Q: What unit cell has been measured for Mn0.99Ni0.01CoGe (powder, TiNiSi type, 298 K)?
A: a = 5.952 Å, b = 3.823 Å, c = 7.04 Å.

Task: give the experimental result for SiO2 (decadodecasil 3H, porosil framework, may contain organic template).
Answer: unit cell a = 13.9 Å, c = 40.9 Å

Q: What unit cell has been measured for Y3Fe62B14 (Im-3m, 298 K)?
A: a = 12.357 Å.

Task: give the experimental result for CrSe2 (monolayer, 1T, MBE-grown epitaxial monolayer).
Answer: unit cell a = 3.3 Å

Q: What unit cell has been measured for PrTiO3 (orthorhombic perovskite, 298 K)?
A: a = 5.532 Å, b = 5.62 Å, c = 7.83 Å.

Task: give the experimental result for Ca2Ce5(CO3)7F5 (B3S2 (2H)).
Answer: unit cell a = 7.13 Å, c = 65.94 Å

Task: give the experimental result for GdFe3(BO3)4 (P3121, low-temperature huntite-type modification).
Answer: unit cell a = 9.53 Å, c = 7.548 Å

Task: give the experimental result for PbS (300 K).
Answer: unit cell a = 5.93 Å

Task: give the experimental result for Ca2Ni(PO4)2(H2O)2 (cassidyite).
Answer: unit cell a = 5.71 Å, b = 6.73 Å, c = 5.41 Å

Q: What unit cell has been measured for CuZn2 (danbaite)?
A: a = 7.761 Å.

Q: What unit cell has been measured for Pt3Sn (Pm-3m, L1_2)?
A: a = 4 Å.

Task: give the experimental result for Sr2Pr3F(SiO4)3 (P63/m, apatite).
Answer: unit cell a = 9.675 Å, c = 7.158 Å